Laboratory data

composition & method & unit cell \\
\hline
Ta2C (hexagonal) & experiment & a = 3.103 Å, c = 4.937 Å \\